{"formula": "CaTiO3", "source": "experimental", "density [g/cm³]": 3.94}
{"formula": "B4C (ceramic, hot-pressed, 99.6% dense, 293 K)", "source": "experimental", "density [g/cm³]": 2.51}
{"formula": "Pu (Im-3m, ε, bcc, phase stable above 750 K)", "source": "experimental", "density [g/cm³]": 16.48}
{"formula": "PbO2 (Pbcn, α, columbite, X-ray density)", "source": "experimental", "density [g/cm³]": 9.8}
{"formula": "BaSO4 (298 K)", "source": "experimental", "density [g/cm³]": 4.47}
{"formula": "C (hexagonal, 293 K)", "source": "experimental", "density [g/cm³]": 2.25}
{"formula": "H2O (ice, typical value)", "source": "experimental", "density [g/cm³]": 0.92}
{"formula": "BeAl2O4 (alexandrite, Cr-doped)", "source": "experimental", "density [g/cm³]": 3.69}